{"formula": "ZrC ((100) face, Meyer hardness, 1.08 HV)", "source": "experimental", "Vickers hardness [GPa]": 24}
{"formula": "Ti2AlN (polycrystal, 211 MAX phase, 10 N load, 100 um grains)", "source": "experimental", "Vickers hardness [GPa]": 4}
{"formula": "KH2PO4 (tetragonal, third-harmonic (tripler) cut plane, 0.1 N load, indenter diagonal 45 deg from [100], softest direction, 298 K)", "source": "experimental", "Vickers hardness [GPa]": 1.3}
{"formula": "Si ((111) face, 0.5 N load, 30 s dwell, 298 K)", "source": "experimental", "Vickers hardness [GPa]": 12}
{"formula": "TiN (film, ion-plating sputtered, 2.95 um on tool steel)", "source": "experimental", "Vickers hardness [GPa]": 21}
{"formula": "MoSi2 (ceramic, micro-hardness)", "source": "experimental", "Vickers hardness [GPa]": 12}
{"formula": "NaCl", "source": "experimental", "Vickers hardness [GPa]": 0.21}
{"formula": "TiAl (polycrystal, nanocrystalline, maximum at 17 nm grain size, 243 K)", "source": "experimental", "Vickers hardness [GPa]": 18}